Measured properties

composition & method & unit cell \\
\hline
CdSe (hexagonal, point group 6mm) & experiment & c = 7.01 Å \\
Mn (I-43m, α, 298 K) & experiment & a = 8.904 Å \\
La (hexagonal) & experiment & a = 3.77 Å, c = 12.159 Å \\
Am (P63/mmc, α, h.c.p.) & experiment & a = 3.468 Å, c = 11.24 Å \\
AlGeY (Pt2U type variant) & experiment & a = 4.05 Å, b = 10.44 Å, c = 5.765 Å \\
(Y4.22Nd3.78)(H2O)25(UO2)16O8(OH)8(CO3)16(H2O)14 (bijvoetite-(Y)) & experiment & a = 21.234 Å, b = 12.958 Å, c = 44.911 Å \\
SmFe4P12 (Im-3, filled skutterudite) & experiment & a = 7.803 Å \\
Nd3Fe0.5SnS7 (hexagonal) & experiment & a = 9.994 Å, c = 6.057 Å \\
ZnO (film, spin-coated) & experiment & c = 5.211 Å \\
LiAlSi4O10 (petalite) & experiment & a = 11.32 Å, b = 5.14 Å, c = 7.62 Å \\
AlN (ceramic, hexagonal, after sintering at 4.95 GPa and 1700 C) & experiment & a = 3.111 Å, c = 4.974 Å \\
ThGeO4 (I41/amd, zircon type) & experiment & a = 7.23 Å, c = 6.539 Å \\
Ti2FeRu2.34Ir2.66B2 (P4/mbm, 298 K) & experiment & a = 9.224 Å, c = 2.951 Å \\
Nb10Ge7 (P-3m1, superstructure of Mn5Si3 (D8_8) type) & experiment & a = 13.37 Å, c = 5.37 Å \\
Gd2Co17 (R-3m, Th2Zn17 type) & experiment & a = 8.349 Å, c = 12.24 Å \\
AlB2 (P6/mmm, hexagonal) & experiment & a = 3 Å, c = 3.24 Å \\
Sm5Rh4Sn10 (P4/mbm, Sc5Co4Si10 type) & experiment & a = 13.926 Å, c = 4.554 Å \\
(NH4)2RhCl5(H2O) & experiment & a = 13.767 Å, b = 9.787 Å, c = 7.059 Å \\
ZrB12 (face-centered cubic) & experiment & a = 7.408 Å \\
Na2Ge2Se5 (orthorhombic, first modification) & experiment & b = 6.165 Å \\
SbI3 (hR8) & experiment & a = 7.47 Å \\
IrAl3 (P63/mmc, Na3As type) & experiment & c = 7.756 Å \\
Li0.5Fe2.5O4 (spinel, slowly cooled) & experiment & a = 8.313 Å \\
Se (P3221, hexagonal) & experiment & a = 4.337 Å, c = 4.944 Å \\